Researchers measured PbF2 (Fm-3m, fluorite, Hill average of single-crystal elastic constants, 298 K) and found that its Poisson's ratio is 0.334.
When Al2O3 (ceramic, translucent alumina, commercial grade) is measured, the Poisson's ratio is 0.22.
Researchers measured Mo (293 K) and found that its Poisson's ratio is 0.31.
Researchers measured Cu (298 K) and found that its Poisson's ratio is 0.38.
Researchers measured Si3N4 (ceramic, bearing ball) and found that its Poisson's ratio is 0.27.
Researchers measured Na (Im-3m, bcc, 298 K) and found that its Poisson's ratio is 0.34.
When Si ((001) face, {001} surface, derived from anisotropic elastic constants) is measured, the Poisson's ratio is 0.279.
When As2Se3 (amorphous, glass) is measured, the Poisson's ratio is 0.297.
Researchers measured Fe0.9915Co0.0085 (minor C, Si, Mn, 0.27% Ni impurities, 298 K) and found that its Poisson's ratio is 0.3.
When Ni (polycrystal) is measured, the Poisson's ratio is 0.305.
When Ni (120 K) is measured, the Poisson's ratio is 0.289.
Researchers measured Ca6Al2(SO4)3(OH)12(H2O)26 (ettringite) and found that its Poisson's ratio is 0.34.
Researchers measured NiTi (Nitinol 55, 55 wt% Ni, 296 K) and found that its Poisson's ratio is 0.33.
Researchers measured NaCl (Fm-3m, rock salt, from stiffness constants, along [100]) and found that its Poisson's ratio is 0.21.
When Al (isotropic) is measured, the Poisson's ratio is 0.32.
Researchers measured Al68.7Pd21.7Mn9.6 (icosahedral quasicrystal) and found that its Poisson's ratio is 0.285.